Reported measurements

Experiment gives Pr3Co11B4 (P6/mmm, for Co) an effective paramagnetic moment of 2.37 μB.
Experiment gives NbF3 (for Nb) an effective paramagnetic moment of 0.7 μB.
Experiment gives UN (NaCl type, for U) an effective paramagnetic moment of 3.1 μB.
Experiments find that Ce2Au3Sn6 (Cmcm, polycrystal, La2Zn3Ge6 type, modified Curie-Weiss fit above 100 K, for Ce) has an effective paramagnetic moment of 2.48 μB.
Experiment gives YMnO3 (orthorhombic, for Mn) an effective paramagnetic moment of 4.98 μB.
Experiments find that (NH4)3TiF6 (for Ti, 298 K) has an effective paramagnetic moment of 1.78 μB.
Experiments find that WCl5 (for W, 298 K) has an effective paramagnetic moment of 1 μB.
Experiments find that Eu2O3 (Van Vleck paramagnet, typically evaluated at 300 K, for Eu) has an effective paramagnetic moment of 3.34 μB.
Experiments find that Cr2O3 (for Cr) has an effective paramagnetic moment of 3.73 μB.
Experiment gives CrBr3 (for Cr) an effective paramagnetic moment of 3.85 μB.
Experiments find that MnF2 (P42/mnm, rutile, for Mn) has an effective paramagnetic moment of 5.98 μB.
Experiments find that Tb3Ni7B2 (P63/mmc, for Tb) has an effective paramagnetic moment of 10 μB.
Experiment gives Nd2(SO4)3(H2O)8 (from room-temperature susceptibility, Curie law without Weiss constant, for Nd, 298 K) an effective paramagnetic moment of 3.52 μB.
Experiments find that TbO2 (Fm-3m, for Tb) has an effective paramagnetic moment of 7.8 μB.
Experiments find that LiFePO4 (Pnma, powder, olivine, solid-state-reacted sample, under 1% Li vacancies, for Fe) has an effective paramagnetic moment of 5.38 μB.
Experiment gives NdAgSi (P6/mmm, AlB2 type, for Nd) an effective paramagnetic moment of 3.62 μB.